Laboratory data

## ThNiAl (P-62m, Fe2P type, along a)
Lab-measured results
unit cell: a = 7.08 Å

## RbGa(SO4)2(H2O)12 (Pa-3, α-alum)
Lab-measured results
unit cell: a = 12.27 Å

## Ti4SiC3 (P63/mmc)
Lab-measured results
unit cell: a = 3.07 Å, c = 22.6 Å

## InGaZnO4 (R-3m, (1,1)-type)
Lab-measured results
unit cell: a = 3.298 Å

## Tb (P63/mmc, α, hcp, 298 K)
Lab-measured results
unit cell: a = 3.605 Å, c = 5.697 Å

## K2WO3Cl4 (powder, cubic)
Lab-measured results
unit cell: a = 9.6 Å

## F2 (α (monoclinic))
Lab-measured results
unit cell: a = 5.5 Å, b = 3.28 Å, c = 7.28 Å

## Cr0.5Fe0.5Ge4 (powder, pseudo-tetragonal, β-NiHg4-related, synthesized at 6 GPa, quenched, 298 K)
Lab-measured results
unit cell: a = 11.116 Å, b = 10.941 Å, c = 5.556 Å

## Mg0.9046Co0.0954O (Fm-3m, powder, rock salt (MgO type), high-surface-area powder, outgassed at 700 C in vacuo)
Lab-measured results
unit cell: a = 4.217 Å

## TiCl3 (α, 298 K)
Lab-measured results
unit cell: a = 6.12 Å, c = 17.5 Å

## Nb2AlC (polycrystal, aluminium-poor samples)
Lab-measured results
unit cell: a = 3.107 Å, c = 13.888 Å

## PdCu3 (Pm-3m, L1_2)
Lab-measured results
unit cell: a = 3.65 Å

## BaGeF6 (BaSiF6 type)
Lab-measured results
unit cell: a = 7.3 Å, c = 7.11 Å

## CeMg3 (Fm-3m, DO3 type)
Lab-measured results
unit cell: a = 7.444 Å

## Np (β, tetragonal, phase stable 280-577 °C)
Lab-measured results
unit cell: a = 4.895 Å, c = 3.386 Å

## CeIr4B4 (P42/n, NdCo4B4 type)
Lab-measured results
unit cell: a = 7.642 Å, c = 3.97 Å

## YH3 (hexagonal, H/M 2.9-3.0)
Lab-measured results
unit cell: c = 6.659 Å

## Ca9BaCO3(PO4)6 (H5_7 type)
Lab-measured results
unit cell: a = 9.45 Å, c = 6.91 Å

## CaIr4Sb10.2Sn1.8 (Im-3, filled skutterudite)
Lab-measured results
unit cell: a = 9.287 Å

## KH (cF8)
Lab-measured results
unit cell: a = 5.71 Å

## Ce (Im-3m, δ, bcc, high-temperature phase)
Lab-measured results
unit cell: a = 4.11 Å

## BaAl2O4 (hexagonal)
Lab-measured results
unit cell: c = 8.781 Å

## PbMg2 (Fm-3m, CaF2 type)
Lab-measured results
unit cell: a = 6.8 Å

## Cr2S3 (R-3)
Lab-measured results
unit cell: a = 5.937 Å, c = 16.698 Å

## K2Mo6Te6 (P63/m)
Lab-measured results
unit cell: a = 9.6 Å, c = 4.6 Å

## WO2 (monoclinic)
Lab-measured results
unit cell: b = 4.884 Å

## PbCa0.25Mn0.25Ta0.5O3 (pyrochlore type, anion-deficient, pseudocubic cell)
Lab-measured results
unit cell: a = 10.503 Å

## ZnGa2O4 (Fd-3m, H1_1 (spinel type))
Lab-measured results
unit cell: a = 8.34 Å

## ZnIn2S4 (polytype XXIV_b)
Lab-measured results
unit cell: c = 296.16 Å

## Ba3Zn1.6Mn0.4Fe24O41 (P63/mmc, ceramic, Z-type hexaferrite, 298 K)
Lab-measured results
unit cell: a = 5.89 Å, c = 52.34 Å

## Ni0.63Ge0.37 (P63/mmc, NiAs type)
Lab-measured results
unit cell: a = 3.849 Å

## N2 (P63/mmc, β-N)
Lab-measured results
unit cell: a = 4.046 Å, c = 6.629 Å